When SiC (P63mc, (0001) face, 4H, n-type, as-deposited contact, with Ni) is measured, the Schottky barrier for electrons is 1.6 eV.

When ZnSe (vacuum-cleaved surface, with Au, 298 K) is measured, the Schottky barrier for electrons is 1.4 eV.

When Si ((111) face, ideality factor 1.20, with Au) is measured, the Schottky barrier for electrons is 0.76 eV.

When Si ((111) face, n-type, epitaxial type B NiSi2, with NiSi2) is measured, the Schottky barrier for electrons is 0.77 eV.

When SiC (P63mc, 6H, n-type, as-deposited, Au/Ta-Si-N overlayers, ideality 1.55, with TaSi2) is measured, the Schottky barrier for electrons is 0.71 eV.

Researchers measured SiC (P63mc, (0001) face, 4H, n-type, as-deposited, ideality 1.15, with Ti, 293 K) and found that its Schottky barrier for electrons is 0.8 eV.

Researchers measured GaAs (1e+16 carriers per cm³, n-type, electrodeposited contact on anodically etched surface, with Ni) and found that its Schottky barrier for electrons is 0.81 eV.

When GaN (n-type, Ni/Au stack, ideality factor 1.05, with Ni) is measured, the Schottky barrier for electrons is 0.97 eV.

Researchers measured InP (n-type; average where reported values spread, with Cu, 300 K) and found that its Schottky barrier for electrons is 0.42 eV.

When Al0.09Ga0.91N (film, Ni/Au contact, annealed at 100 C, apparent barrier, ideality factor 2.48, with Ni) is measured, the Schottky barrier for electrons is 0.8 eV.

When Si (n-type, with HfSi2) is measured, the Schottky barrier for electrons is 0.55 eV.

When GaAs (film, 1e+16 carriers per cm³, MOCVD-grown GaAs, metal deposited in UHV, with Mn) is measured, the Schottky barrier for electrons is 0.82 eV.

Researchers measured Si (n-type, with Pd) and found that its Schottky barrier for electrons is 0.71 eV.

Researchers measured GaAs (amorphous sputtered silicide, annealed 450 C 2 min, with TaSi2) and found that its Schottky barrier for electrons is 0.79 eV.

When CdS (vacuum cleaved, with Ni, 300 K) is measured, the Schottky barrier for electrons is 0.45 eV.

Researchers measured ZnO ((0001) face, O-terminated, n-type, with Ag) and found that its Schottky barrier for electrons is 0.69 eV.

When ZnO ((0001) face, chemically cleaned, air-exposed, with Au) is measured, the Schottky barrier for electrons is 0.71 eV.

Researchers measured SiC (P63mc, (000-1) face, 4H, C face, zero-field barrier, with Ni) and found that its Schottky barrier for electrons is 1.6 eV.

When CuInSe2 (with Au) is measured, the Schottky barrier for electrons is 0.47 eV.

Researchers measured Si (n-type, with Cr) and found that its Schottky barrier for electrons is 0.6 eV.

Researchers measured GaAs ((100) face, MBE c(2x8) surface, with Al) and found that its Schottky barrier for electrons is 0.66 eV.

Researchers measured Si ((111) face, n-type, with Al) and found that its Schottky barrier for electrons is 0.62 eV.

Researchers measured CdSe (vacuum cleaved, with Cu, 300 K) and found that its Schottky barrier for electrons is 0.33 eV.

Researchers measured SiC (P63mc, 6H, n-type, unannealed contact, with Pt) and found that its Schottky barrier for electrons is 1.3 eV.

Researchers measured GaN (with Pd) and found that its Schottky barrier for electrons is 0.93 eV.

When Ge (n-type; average where reported values spread, with Ru, 300 K) is measured, the Schottky barrier for electrons is 0.38 eV.

When Si (n-type, about 0.5 ohm cm, with Cu) is measured, the Schottky barrier for electrons is 0.75 eV.

When Si (effective barrier, dopant-segregated interface after laser annealing, silicide contains some Pt, with NiSi) is measured, the Schottky barrier for electrons is 0.9 eV.

When KBr (evaporated Ag on cleaved face, Fowler plot, with Ag) is measured, the Schottky barrier for electrons is 4.3 eV.

Researchers measured ZnO ((000-1) face, chemically cleaned, air-exposed, with Ag) and found that its Schottky barrier for electrons is 0.8 eV.

When SiC ((0001) face, 6H, n-type, not corrected for image-force lowering, with Pt) is measured, the Schottky barrier for electrons is 1.4 eV.

When GaAs ((110) face, n-type, air-exposed cleaved surface, after 370 C anneal, with Ag, C-V) is measured, the Schottky barrier for electrons is 0.85 eV.